Measured properties

formula & method & unit cell \\
\hline
ZnSO4(H2O)7 (goslarite, 298 K) & experiment & a = 11.779 Å, b = 12.05 Å, c = 6.822 Å \\